Values from experiment

formula, source, unit cell
"FeSbO4 (P42/mnm, rutile)", measured, a = 4.623 Å
K2Mn2(SO4)3 (manganolangbeinite), measured, a = 10.014 Å
"Ti0.17Mo0.83C (Fm-3m, B1)", measured, a = 4.29 Å
Mn0.72Pb10.97Sb11.31S25.31Cl4.69O (monoclinic), measured, "a = 37.48 Å, b = 4.118 Å, c = 18.167 Å"